Laboratory data

Experiments find that GaAs (approximate, 298 K) has a hole mobility of 0.045 m²/(V s).